| composition | unit cell, experimental |
|---|---|
| Cr2Te3 (P-31c, trigonal Cr2S3 type, 85 K) | a = 6.823 Å, c = 11.8 Å |
| LiPbPO4 | a = 7.982 Å, b = 18.626 Å, c = 4.938 Å |
| WO3 (δ, triclinic, 293 K) | a = 7.313 Å, b = 7.525 Å, c = 7.689 Å |
| Cs2AgYbCl6 (Fm-3m, elpasolite (cubic K2NaAlF6 type)) | a = 10.644 Å |
| FeSb2 (marcasite type) | a = 3.204 Å |
| Na2Nb4O11 (powder, monoclinic, Cc) | a = 10.843 Å, b = 6.166 Å, c = 12.752 Å |
| Ba(Sr0.33Ta0.67)O3 (hexagonal ordered Ba(Sr0.33Ta0.67)O3 type) | a = 5.95 Å, c = 7.47 Å |
| Dy5.53Y1.47CoI12 (R-3, 293 K) | a = 15.358 Å, c = 10.788 Å |
| Mn3ZnN (Pm-3m, Mn4N type, 293 K) | a = 3.902 Å |
| U (Im-3m, γ (bcc), 1045 K) | a = 3.532 Å |
| Mn0.985CoGe1.015 (powder, TiNiSi type, 298 K) | a = 5.944 Å, b = 3.821 Å, c = 7.038 Å |
| BaCuLaSmO5 (P4/mbm) | a = 6.743 Å, c = 5.836 Å |
| NbBO4 (I41/amd, zircon type) | a = 6.214 Å, c = 5.476 Å |
| K5Ca2Al9Si23O64(H2O)24 (merlinoite) | a = 14.116 Å, b = 14.229 Å, c = 9.946 Å |
| CuH (P63mc, wurtzite (B4)) | a = 2.9 Å, c = 4.62 Å |
| In6Sb4Se9Te6 (R-3m) | a = 4.04 Å, c = 29.35 Å |
| NaAu3Ge (Pa-3, cubic) | a = 9.021 Å |
| S (α, orthorhombic, 298 K) | a = 10.414 Å, c = 24.369 Å |
| NbSe2 (3R) | a = 3.45 Å |
| La3SnFe0.61Se7 (hexagonal) | a = 10.68 Å, c = 6.304 Å |
| KMnF4 (TlAlF4-related, P2_1/a setting) | a = 7.685 Å, b = 7.653 Å, c = 5.784 Å |
| ReSi2 (I4/mmm, C11b) | a = 3.138 Å, c = 7.666 Å |
| NdB6 (Pm-3m, CaB6 type) | a = 4.126 Å |
| Cu3Pt (Fm-3m) | a = 3.702 Å |